## CeN
Measured results
melting point: 2480 °C

## S (S8)
Measured results
melting point: 112.8 °C

## Na5P3O10 (incongruent, forms sodium pyrophosphate)
Measured results
melting point: 622 °C

## CrB
Measured results
melting point: 2050 °C

## TlPbBiTe3 (cubic)
Measured results
melting point: 635 °C

## Cd3P2
Measured results
melting point: 740 °C

## S
Measured results
melting point: 119 °C

## LaF3
Measured results
melting point: 1491 °C

## Ru2Ge3 (approximate)
Measured results
melting point: 1500 °C

## Mg2SiO4 (orthorhombic)
Measured results
melting point: 1898 °C

## As2I4
Measured results
melting point: 137 °C

## SbCl3
Measured results
melting point: 75 °C

## Ag2Te (high hessite)
Measured results
melting point: 960 °C

## Ti3B4 (incongruent, peritectic)
Measured results
melting point: 2200 °C

## MoS2 (hexagonal, molybdenite)
Measured results
melting point: 1750 °C

## PbVTeO5F (orthorhombic, incongruent)
Measured results
melting point: 378 °C

## HgNa3 (incongruent)
Measured results
melting point: 34 °C

## PuF4
Measured results
melting point: 1027 °C

## ZrI4 (sealed tube)
Measured results
melting point: 499 °C

## Ce2Zr2O7 (Fd-3m, pyrochlore, in hydrogen)
Measured results
melting point: 2300 °C

## Zn (hexagonal)
Measured results
melting point: 419.4 °C

## TiB2
Measured results
melting point: 3225 °C

## Pr2Fe17 (R-3m, Th2Zn17 type, incongruent (peritectic))
Measured results
melting point: 1100 °C

## Rb2ZrCl6
Measured results
melting point: 768 °C

## Rb3Bi
Measured results
melting point: 640 °C

## S (α, rhombic)
Measured results
melting point: 112.8 °C

## K2Ca(CO3)2 (in air)
Measured results
melting point: 815 °C

## Na4V2O7 (hexagonal)
Measured results
melting point: 654 °C

## LiTaO3 (approximate)
Measured results
melting point: 1650 °C

## ZrN
Measured results
melting point: 2952 °C

## SO3 (β)
Measured results
melting point: 31.5 °C

## Al4SiC4
Measured results
melting point: 2037 °C